What is the band gap of ZrNb6? It has none, as it is a metal.

Eg(ZrSiO4) = 6.5 eV.